{"formula": "P (at 589 nm, cubic)", "source": "measured", "refractive index": 2.12}
{"formula": "MnSiO3 (at 589 nm, rhodonite, greatest principal value)", "source": "measured", "refractive index": 1.737}